According to lab measurements, FeBr3 (R-3, 298 K) has a heat capacity of 97 J/(mol K). In the laboratory, NH4NO3 (IV, 298 K) shows a heat capacity of 139 J/(mol K). In the laboratory, Fe (α, 300 K) shows a heat capacity of 26 J/(mol K). According to lab measurements, Mg2SiO4 (forsterite, 298 K) has a heat capacity of 118 J/(mol K). In the laboratory, NbC (298 K) shows a heat capacity of 37 J/(mol K). According to lab measurements, Y (hexagonal, 273 K) has a heat capacity of 25 J/(mol K). In the laboratory, LiBO2 (298.15 K) shows a heat capacity of 60 J/(mol K). In the laboratory, Ga (300 K) shows a heat capacity of 27 J/(mol K). In the laboratory, V2O5 (powder, powder compressed into pellets, 289.5 K) shows a heat capacity of 125 J/(mol K). In the laboratory, Au (mean over temperature range, 273 to 373 K) shows a heat capacity of 26 J/(mol K). In the laboratory, ZrMo2O8 (cubic, 298.15 K) shows a heat capacity of 210 J/(mol K). According to lab measurements, Mg(OH)2 (298 K) has a heat capacity of 78 J/(mol K). In the laboratory, Al (99.99% pure, 293 K) shows a heat capacity of 26 J/(mol K). In the laboratory, Te (trigonal, 298 K) shows a heat capacity of 26 J/(mol K). In the laboratory, Ni (mean over 0-100 C, 273 to 373 K) shows a heat capacity of 27 J/(mol K). According to lab measurements, CaCO3 (R-3c, calcite, 298.15 K) has a heat capacity of 82 J/(mol K). In the laboratory, MgSiO3 (perovskite, 298 K) shows a heat capacity of 80 J/(mol K). In the laboratory, V (bcc, 296 to 373 K) shows a heat capacity of 25 J/(mol K). In the laboratory, Ce (Fm-3m, fcc) shows a heat capacity of 25 J/(mol K). According to lab measurements, CuO (298 K) has a heat capacity of 45 J/(mol K). In the laboratory, Cd (298 K) shows a heat capacity of 28 J/(mol K). According to lab measurements, Er (P63/mmc, hcp) has a heat capacity of 28 J/(mol K). According to lab measurements, Nd has a heat capacity of 29 J/(mol K). According to lab measurements, Hg2Cl2 (I4/mmm, calomel, 298.15 K) has a heat capacity of 102 J/(mol K).